Laboratory data

composition, source, density [g/cm³]
"Al3(UO2)4(PO4)4(OH)5(H2O)5 (triangulite, measured specific gravity)", experimental, 3.7
"Ca2Al2Si3O10(OH)2 (polycrystal, prehnite)", experimental, 2.9
"Ni (commercially pure nickel, grade Ni200)", experimental, 8.9
Yb2S3, experimental, 6
"ZrI4 (P2/c, monoclinic)", experimental, 4.8
"H2O (ice I, 213 K)", experimental, 0.93
AgBr, experimental, 6.5
"W (polycrystal, wire or filament)", experimental, 19
Mo (drawn metal fibre), experimental, 10
SrCl2(H2O)6, experimental, 2
HgSO4 (298 K), experimental, 6.5
"Mg(OH)2 (P-3m1, brucite)", experimental, 2.4
"Rb3Mn2Cl7 (I4/mmm, Sr3Ti2O7 type)", experimental, 3.1
"Pu0.9Al0.1 (δ, fcc, Pu-1.25 wt% Al alloy)", experimental, 15
"CaB6 (Pm-3m, D2_1)", experimental, 2.4
"C (amorphous, amorphous diamond)", experimental, 2.9
"ScPO4 (pretulite, calculated from X-ray cell)", experimental, 3.7
LiNO3(H2O)3, experimental, 1.6
Cr2B, experimental, 6.6
Cu2Se, experimental, 6.8
"AlCl3 (CrCl3 type, 298 K)", experimental, 2.4
Cd(NH3)4(ReO4)2 (298 K), experimental, 3.7
"Be (polycrystal, grade O-30H, contains minor BeO)", experimental, 1.9
KAl3Si3O10(OH)2 (muscovite), experimental, 2.8
"Na2BeSi2O6 (Fdd2, chkalovite, calculated from lattice constants)", experimental, 2.7
"KMgCl3(H2O)6 (carnallite, calculated from X-ray cell)", experimental, 1.6
Li2Se, experimental, 2.9
"BaS (cubic, 298 K)", experimental, 4.2
LuBr3 (R-3), experimental, 5.2
ZnS (Ag- or Cu-activated phosphor), experimental, 4.1
"As4S3 (Pnma, dimorphite II)", experimental, 3.6
Nb (288 to 293 K), experimental, 8.6